Measured properties

[lab-measured] Na2ZrO3 (at 589 nm, least principal value): refractive index = 1.72